[experimental] EuErCuSe3 (Cmcm, KZrCuS3 type): Curie temperature = 4.7 K
[experimental] HoCo3B2 (second-order transition): Curie temperature = 12 K
[experimental] NdRh3B2 (given only as magnetic ordering temperature): Curie temperature = 10 K
[experimental] Ni94.4Co0.5Mo5.0 (polycrystal): Curie temperature = 355 K
[experimental] PuH2.42 (Fm-3m, fluorite type, cubic β): Curie temperature = 65 K
[experimental] CrO2 (powder, compressed stoichiometric powder): Curie temperature = 386 K
[experimental] BaFe12O19 (P63/mmc, M structure (magnetoplumbite)): Curie temperature = 725 K
[experimental] BaNi2Fe16O27 (W-type): Curie temperature = 793 K
[experimental] Fe79B16Si5 (amorphous): Curie temperature = 678 K
[experimental] Co47.3Ni27.7Si15B10 (amorphous, melt-spun ribbon, nominal composition): Curie temperature = 365 K
[experimental] Dy (transition from helical antiferromagnet to collinear ferromagnet): Curie temperature = 85 K
[experimental] Fe65Mn15B20 (amorphous): Curie temperature = 340 K
[experimental] Fe0.942Si0.058 (3 mass% Si): Curie temperature = 1020 K
[experimental] Dy (spiral to ferromagnetic transition): Curie temperature = 87 K
[experimental] YMnO3 (film, hexagonal, highly strained regions of oxygen-deficient film on Al2O3, coexisting with antiferromagnetic phase): Curie temperature = 43 K
[experimental] Dy0.2Er0.8Al2 (in 19 kOe field): Curie temperature = 31 K
[experimental] URhGe (zero field): Curie temperature = 9.5 K
[experimental] EuS0.989Br0.011 (Fm-3m, rock-salt): Curie temperature = 47 K
[experimental] EuO: Curie temperature = 67 K
[experimental] Mn2SnO4 (spinel): Curie temperature = 53 K
[experimental] La2NiMnO6 (quenched from 1000 C): Curie temperature = 285 K
[experimental] PrKMnMoO6 (P222, polycrystal, double perovskite, quenched from 1100 C in air, measured at 500 Oe): Curie temperature = 80 K
[experimental] La0.67Ba0.22Sr0.11MnO3: Curie temperature = 342 K
[experimental] NdRu4P12 (Im-3, filled skutterudite): Curie temperature = 1.7 K